In the laboratory, LiF (film, at 248 nm) shows an extinction coefficient of 0.001.

According to lab measurements, GaAs (film, at 546.1 nm, (111) homoepitaxial film, 2 um, on GaAs) has an extinction coefficient of 0.461.

In the laboratory, Ag (at 590 nm) shows an extinction coefficient of 3.66.

In the laboratory, Pt (at 633 nm) shows an extinction coefficient of 4.1463.

According to lab measurements, NiSi2 (film, at 213.8 nm, polycrystalline film) has an extinction coefficient of 1.544.

According to lab measurements, GaP (at 193.7 nm) has an extinction coefficient of 1.836.

In the laboratory, Rh (film, at 650 nm) shows an extinction coefficient of 5.6.

According to lab measurements, As40S60 (amorphous, film, at 632.8 nm, after halogen lamp exposure) has an extinction coefficient of 0.003.

In the laboratory, Sb2Se3 (amorphous, at 633 nm) shows an extinction coefficient of 0.532.

In the laboratory, LiF (at 82.11 nm) shows an extinction coefficient of 0.68.

According to lab measurements, Au (at 700 nm, bulk metal) has an extinction coefficient of 3.97.

According to lab measurements, Cu (at 660 nm) has an extinction coefficient of 4.0692.

In the laboratory, Ge (at 488 nm, 298 K) shows an extinction coefficient of 2.4.

According to lab measurements, Fe (at 1000 nm) has an extinction coefficient of 4.26.

According to lab measurements, H2O (at 152000 nm, ice, 263 K) has an extinction coefficient of 0.03.

According to lab measurements, VSi2 (P6222, at 399.9 nm, C40, in the basal plane) has an extinction coefficient of 2.613.

According to lab measurements, Mo (at 13.5 nm) has an extinction coefficient of 0.006.

According to lab measurements, GaP (at 60 nm) has an extinction coefficient of 0.195.

According to lab measurements, B (R-3m, at 450 nm, beta-rhombohedral, 298 K) has an extinction coefficient of 0.65.

In the laboratory, Ga (at 488 nm, labelled extraordinary ray) shows an extinction coefficient of 3.96.

In the laboratory, W (film, at 1500 nm, indicative, varies with preparation) shows an extinction coefficient of 4.85.

In the laboratory, Ag (film, at 302 nm, sputtered) shows an extinction coefficient of 0.7.

According to lab measurements, Ge2Sb2.5Te5 (film, at 830 nm, crystalline state) has an extinction coefficient of 3.4.

According to lab measurements, Ni (at 420 nm, bulk sample) has an extinction coefficient of 2.53.